InP (F-43m, sphalerite) by measurement -> temperature slope of the gap -0.42 meV/K
InSb (F-43m, sphalerite) by measurement -> temperature slope of the gap -0.36 meV/K
CuInTe2 (77 to 290 K) by measurement -> temperature slope of the gap -0.24 meV/K
Ge (Fd-3m, diamond) by measurement -> temperature slope of the gap -0.35 meV/K
In2S3 (β, direct gap, n-type, absorption, 77 to 360 K) by measurement -> temperature slope of the gap -0.7 meV/K
GaN by measurement -> temperature slope of the gap -0.39 meV/K
CdGeAs2 (amorphous, parallel shift of absorption edge, below room temperature, approximate, optical absorption) by measurement -> temperature slope of the gap -0.5 meV/K
Si (linear approximation of gap versus temperature) by measurement -> temperature slope of the gap -0.28 meV/K
ZnTe (direct) by measurement -> temperature slope of the gap -0.52 meV/K
InAs by measurement -> temperature slope of the gap -0.22 meV/K
AlSb (indirect gap, Faraday rotation, 77 to 296 K) by measurement -> temperature slope of the gap -0.35 meV/K
BaTiO3 (tetragonal, unpolarized light, near the tetragonal-cubic transition, optical absorption edge) by measurement -> temperature slope of the gap -0.7 meV/K
InAs (from fit to gap versus temperature, 300 K) by measurement -> temperature slope of the gap -0.3 meV/K
CdTe (cubic, absorption edge shift, 800 K) by measurement -> temperature slope of the gap -0.54 meV/K
CdTe (linear high-temperature part) by measurement -> temperature slope of the gap -0.353 meV/K
AlAs (indirect gap, linear near room temperature) by measurement -> temperature slope of the gap -0.4 meV/K